[experimental] Al2(SO4)3(H2O)12.5 (at 589 nm, alunogen, dehydrated by heating to 75 C, water content approximate, greatest principal value): refractive index = 1.496
[experimental] (NH4)2ZnCl4 (at 589 nm, greatest principal value): refractive index = 1.6
[experimental] SiO2 (at 546 nm, quartz, along c, 73 K): refractive index = 1.5572
[experimental] CaHPO4(H2O)2 (at 589 nm, brushite, middle principal value): refractive index = 1.5457
[experimental] MgSiO3 (at 589 nm, least principal value): refractive index = 1.65
[experimental] KTa0.65Nb0.35O3 (at 600 nm): refractive index = 2.3
[experimental] CdTe (film, at 2000 nm): refractive index = 2.6
[experimental] KAlSi3O8 (at 589 nm, microcline, mean of the principal indices): refractive index = 1.52
[experimental] PbCO3 (at 589 nm, orthorhombic, least principal value, 298 K): refractive index = 1.804
[experimental] Bi4Ge3O12 (at 633 nm): refractive index = 2.097
[experimental] TiO2 (I41/amd, at 550 nm, anatase, mean refractive index): refractive index = 2.55
[experimental] NaFePO4 (Pnma, at 589 nm, maricite, natural mineral, greatest principal value): refractive index = 1.698
[experimental] Na2ZrSi6O15(H2O)3 (Pmc21, at 589 nm, elpidite, least principal value): refractive index = 1.563
[experimental] NaBSi2O6(H2O) (P21, at 589 nm, searlesite, greatest principal value): refractive index = 1.535
[experimental] Si (at 10270 nm, 202 K): refractive index = 3.4008
[experimental] CaF2 (at 3000 nm, 298 K): refractive index = 1.414